{"formula": "AsI3 (R-3, BiI3 type)", "source": "lab-measured", "unit cell": "c = 21.436 Å"}
{"formula": "FePO4 (powder, orthorhombic Cmcm, high-pressure phase, shock recovered to ambient)", "source": "lab-measured", "unit cell": "a = 5.227 Å, b = 7.77 Å, c = 6.322 Å"}
{"formula": "LaGaO3 (powder, orthorhombic, 298 K)", "source": "lab-measured", "unit cell": "a = 5.491 Å, b = 7.793 Å, c = 5.523 Å"}
{"formula": "MgSiO3 (orthoenstatite)", "source": "lab-measured", "unit cell": "a = 18.216 Å, b = 8.813 Å, c = 5.179 Å"}
{"formula": "GdCr2Al20 (Fd-3m, CeCr2Al20 type)", "source": "lab-measured", "unit cell": "a = 14.41 Å"}
{"formula": "Na0.25(H2O)1.25MoO3", "source": "lab-measured", "unit cell": "a = 3.884 Å, b = 22.618 Å, c = 3.751 Å"}
{"formula": "Ca5(PO4)3Cl (chlorapatite, CaCl2-deficient, melt-grown)", "source": "lab-measured", "unit cell": "a = 9.615 Å, c = 6.771 Å"}
{"formula": "Mn3O4 (tetragonal spinel, pseudocubic spinel cell, 298 K)", "source": "lab-measured", "unit cell": "c = 9.454 Å"}
{"formula": "PuB6 (Pm-3m, CaB6 type)", "source": "lab-measured", "unit cell": "a = 4.115 Å"}
{"formula": "UN0.82C0.18", "source": "lab-measured", "unit cell": "a = 4.904 Å"}
{"formula": "YbMnO3 (P63cm, powder, hexagonal)", "source": "lab-measured", "unit cell": "a = 6.07 Å, c = 11.397 Å"}
{"formula": "Ca5(PO4)3OH (hexagonal)", "source": "lab-measured", "unit cell": "c = 6.875 Å"}
{"formula": "NaAlSi2O6(H2O) (analcime)", "source": "lab-measured", "unit cell": "a = 13.71 Å"}
{"formula": "TiZn2O4 (Fd-3m, inverse spinel)", "source": "lab-measured", "unit cell": "a = 8.445 Å"}
{"formula": "Pr2(MoO4)3", "source": "lab-measured", "unit cell": "a = 10.525 Å, b = 10.578 Å, c = 10.901 Å"}
{"formula": "NH4ClO4 (cubic)", "source": "lab-measured", "unit cell": "a = 7.645 Å"}
{"formula": "SrBr2(H2O)6", "source": "lab-measured", "unit cell": "a = 8.23 Å, c = 4.16 Å"}
{"formula": "NbCl4 (powder, orthorhombic)", "source": "lab-measured", "unit cell": "a = 8.12 Å, b = 8.88 Å, c = 6.84 Å"}
{"formula": "Ar (P63/mmc, hcp, below -189.40 C)", "source": "lab-measured", "unit cell": "a = 3.76 Å, c = 6.141 Å"}
{"formula": "Nd4Ga4O12 (Ia-3d, garnet)", "source": "lab-measured", "unit cell": "a = 12.54 Å"}
{"formula": "Fe (γ, 1223 K)", "source": "lab-measured", "unit cell": "a = 3.656 Å"}
{"formula": "GdAgSn (P63/mmc, polycrystal, CaIn2 type, 298 K)", "source": "lab-measured", "unit cell": "a = 4.709 Å, c = 7.425 Å"}
{"formula": "LiF (calculated from density assuming 4 formula units per cubic cell, Avogadro number 6.2e23)", "source": "lab-measured", "unit cell": "a = 4 Å"}
{"formula": "Na12Mg7(SO4)13(H2O)15 (R-3, löweite)", "source": "lab-measured", "unit cell": "a = 18.924 Å, c = 13.538 Å"}